Researchers measured AlN (ceramic, hot isostatically pressed) and found that its static permittivity is 8.9.

Researchers measured Ba3CaTa2O9 (ceramic, perovskite, microwave frequency) and found that its static permittivity is 30.

When Na0.76Ca0.24Al1.24Si2.76O8 (plagioclase, radio frequencies, natural mineral) is measured, the static permittivity is 6.

Researchers measured BaTiO3 (tetragonal, [111]-poled multidomain, 13.3 um domains, constant stress, along [111], 298 K) and found that its static permittivity is 2090.

Researchers measured GaP (F-43m, zinc blende, 300 K) and found that its static permittivity is 11.

When PbNb2O6 (ceramic, poled ceramic, along poling direction, 298 K) is measured, the static permittivity is 280.

When BeO (ceramic, 298 K) is measured, the static permittivity is 6.4.

When Hg0.8Cd0.2Te (F-43m, zincblende, 4.2 K) is measured, the static permittivity is 20.